Laboratory data

composition & method & heat capacity [J/(mol K)] \\
\hline
P (black, 298 K) & experiment & 21.7 \\
Nb (mean over 0-100 C, 273 to 373 K) & experiment & 24.9 \\
Cu0.75Fe2.25O4 (295.99 K) & experiment & 150.6 \\
Pr (column labelled Cv in source, 298 K) & experiment & 27.2 \\
MgC2 (298 K) & experiment & 56.2 \\
CuO (290 to 373 K) & experiment & 44.66 \\
NbN (298 K) & experiment & 43.35 \\
PbTe (cubic, 298 K) & experiment & 50.6 \\
InP (F-43m, zincblende, 300 K) & experiment & 45.2 \\
Mg2SiO4 (300 K) & experiment & 118 \\
AgCl (298 K) & experiment & 52.9 \\
NpO2 (298.15 K) & experiment & 66.2 \\
Ca3Al2Si3O12 (Ia-3d, grossular, 298 K) & experiment & 330.1 \\
Ca3Si2O7(H2O)3 (298 K) & experiment & 328.4 \\
V (Im-3m, bcc, 298 K) & experiment & 25.6 \\
Sb2Te3 (298.15 K) & experiment & 128.7 \\